What is the band gap of Mn5Si3? It has none, as it is a metal.

The band gap of iron silicon sulfide is 1.54 eV.